Experimental results

Experiments find that Al (2p, for Al, 298 K) has a core-level binding energy of 72.8 eV.